compound & method & linear thermal expansion coefficient [10⁻⁶/K] \\
\hline
CaHfO3 (1073 to 1573 K) & experiment & 12.1 \\